Reported measurements

## SbSBr (vapor transport grown)
Experimental results
ferroelectric Curie temperature: 21 K

## Pb(Mn0.02Nb0.04Zr0.4888Ti0.4512)O3 (film, perovskite, sputtered 0.3 um film)
Experimental results
ferroelectric Curie temperature: 682 K